{"formula": "ZrO2 (ceramic, 8-10% porosity, slip-cast and fired, 369.2 K)", "source": "measured", "thermal conductivity [W/(cm K)]": 0.0163}
{"formula": "Al6Si2O13 (ceramic, mullite, commercial solid-state-reacted, coarse-grained, 373 K)", "source": "measured", "thermal conductivity [W/(cm K)]": 0.059}
{"formula": "Si (solid at melting point, 1685 K)", "source": "measured", "thermal conductivity [W/(cm K)]": 0.22}
{"formula": "Cu0.824Zn0.176 (brass, 18% Zn by weight, 273 K)", "source": "measured", "thermal conductivity [W/(cm K)]": 1.255}
{"formula": "Be (273 to 373 K)", "source": "measured", "thermal conductivity [W/(cm K)]": 1.675}
{"formula": "C (Fd-3m, diamond, synthetic, type I)", "source": "measured", "thermal conductivity [W/(cm K)]": 20}
{"formula": "Au (highly purified specimen, 1000 K)", "source": "measured", "thermal conductivity [W/(cm K)]": 2.7}
{"formula": "InAs (lattice part, 900 K)", "source": "measured", "thermal conductivity [W/(cm K)]": 0.07}
{"formula": "Pd (300 K)", "source": "measured", "thermal conductivity [W/(cm K)]": 0.71}
{"formula": "Au (highly purified specimen, 100 K)", "source": "measured", "thermal conductivity [W/(cm K)]": 3.27}
{"formula": "Y3Fe5O12 (zero field, 0.63 mm2 cross-section, along [130], 1.5 K)", "source": "measured", "thermal conductivity [W/(cm K)]": 0.006}
{"formula": "Al2O3 (R-3c, ceramic, α, 99.5% pure, not fully dense (3.87 g/cm3), 373 K)", "source": "measured", "thermal conductivity [W/(cm K)]": 0.26}